Laboratory data

Researchers measured UN (theoretical full density) and found that its density is 14.32 g/cm³.
When CaSO4 (anhydrite, specific gravity of mineral) is measured, the density is 3 g/cm³.
When ZrC (ceramic, true specific gravity) is measured, the density is 6.7 g/cm³.
When Na6(AlO2)6(SiO2)30(H2O)24 (clinoptilolite) is measured, the density is 2.16 g/cm³.
Researchers measured GaAs and found that its density is 5.35 g/cm³.
When PbSO4 (II, 308 K) is measured, the density is 6.2824 g/cm³.
Researchers measured Np2S3 and found that its density is 8.14 g/cm³.
When Ac (Fm-3m, fcc, 298 K) is measured, the density is 10.07 g/cm³.
Researchers measured NaK2AlP2 (orthorhombic) and found that its density is 2.1 g/cm³.
Researchers measured B (theoretical density) and found that its density is 2.35 g/cm³.
Researchers measured Cs2Cr3(BP4O14)(P4O13) (monoclinic, calculated from X-ray cell) and found that its density is 3.257 g/cm³.
When Bi (293 K) is measured, the density is 9.74 g/cm³.
Researchers measured Ca3Cr2(SiO4)3 (uvarovite garnet) and found that its density is 3.85 g/cm³.
Researchers measured Si (298 K) and found that its density is 2.331 g/cm³.
When MnBe12 is measured, the density is 2.403 g/cm³.
When UB4 is measured, the density is 9.38 g/cm³.